{"formula": "Ba3Sn2P4", "source": "measured", "monoclinic angle β [°]": 112.8}
{"formula": "KNa2TbSi8O19(H2O)5 (AV-9)", "source": "measured", "monoclinic angle β [°]": 90.288}
{"formula": "Ca2Fe7O11 (powder)", "source": "measured", "monoclinic angle β [°]": 118}
{"formula": "Mn(NSF3)4(AsF6)2 (P21/n setting)", "source": "measured", "monoclinic angle β [°]": 94.33}
{"formula": "InPO4(H2O)2 (β, monoclinic)", "source": "measured", "monoclinic angle β [°]": 91.489}
{"formula": "MnCl2(H2O)2", "source": "measured", "monoclinic angle β [°]": 98.1}
{"formula": "KYGeS4 (monoclinic, 115 K)", "source": "measured", "monoclinic angle β [°]": 107}
{"formula": "Fe3Se4 (monoclinic, ordered)", "source": "measured", "monoclinic angle β [°]": 92}
{"formula": "Ag4Hf(S2O7)4", "source": "measured", "monoclinic angle β [°]": 116.85}
{"formula": "TbNi2B2 (298 K)", "source": "measured", "monoclinic angle β [°]": 126.9}
{"formula": "Lu2(OH)4SO4 (powder)", "source": "measured", "monoclinic angle β [°]": 99.962}
{"formula": "Rb1.75Pt(CN)4(H2O)1.5 (monoclinic)", "source": "measured", "monoclinic angle β [°]": 114.23}
{"formula": "(Y4.22Nd3.78)(H2O)25(UO2)16O8(OH)8(CO3)16(H2O)14 (bijvoetite-(Y))", "source": "measured", "monoclinic angle β [°]": 90}
{"formula": "(NH3OH)Cl (solid, monoclinic)", "source": "measured", "monoclinic angle β [°]": 120.8}
{"formula": "Cu3(OH)2(CO3)2 (azurite)", "source": "measured", "monoclinic angle β [°]": 92.33}
{"formula": "Ag3.75Pb4.50(Sb7.75Bi4)S24 (lazerckerite, monoclinic)", "source": "measured", "monoclinic angle β [°]": 90.032}
{"formula": "Ag2Te (monoclinic)", "source": "measured", "monoclinic angle β [°]": 123.4}
{"formula": "S5N5AuCl4", "source": "measured", "monoclinic angle β [°]": 99.51}
{"formula": "Eu2(OH)4SO4(H2O)2 (powder)", "source": "measured", "monoclinic angle β [°]": 90.114}
{"formula": "NaZn3H2(AsO4)3 (o'danielite, alluaudite type)", "source": "measured", "monoclinic angle β [°]": 112.87}
{"formula": "NaAlP2O7 (NaFeP2O7 (II) type)", "source": "measured", "monoclinic angle β [°]": 111.75}
{"formula": "Na3AlTi3Si6O21(H2O)3 (vinogradovite)", "source": "measured", "monoclinic angle β [°]": 101}
{"formula": "ThTe3 (ZrSe3 type, monoclinic, sample composition ThTe2.95)", "source": "measured", "monoclinic angle β [°]": 98.4}
{"formula": "FeCl3(H2O)6 (hydromolysite)", "source": "measured", "monoclinic angle β [°]": 100.47}